Reported measurements

| composition | hyperfine field [kOe], lab-measured |
|---|---|
| Pt0.03Ni0.97 (for Pt) | 360 |
| Fe2O3 (R-3c, powder, α (hematite), hematite phase in coal ash prepared at 750 °C in air, for Fe) | 514 |
| EuSi (for Eu, 4.2 K) | 210 |
| FeTiO3 (for Fe, 4.2 K) | 47 |
| CuFe2O4 (tetragonal spinel, A site, for Fe, 298 K) | 508 |
| EuFeO3 (for Fe, 295 K) | 508 |
| FeSiO3 (Pbca, orthopyroxene, M1 site, for Fe, 4.2 K) | 290 |
| Fe5Sn3 (P63/mmc, B8_2 type, sextet with 36% relative intensity, for Fe, 298 K) | 171 |
| CsFeF4 (α, for Fe, 78 K) | 488 |
| ErNi0.5Co1.5 (extrapolated to 0 K, for Er, 0 K) | 7940 |
| NiFe0.15Cr1.85O4 (polycrystal, spinel, tetrahedral A site, average field, for Ni) | 506 |
| Co (Cu-65 impurity in Co host, for Cu, 283 K) | 157.5 |